Values from experiment

formula & method & Curie-Weiss temperature [K] \\
\hline
ErNi1.85Fe0.15H3.3 (Fd-3m, MgCu2 type) & experiment & -5 \\
TiBe2 (fit between 35 and 120 K) & experiment & -20 \\
Mn3O(SeO3)3 (C2/m, powder, fit over 80-300 K) & experiment & -8.89 \\
UIn3 (Pm-3m) & experiment & -215 \\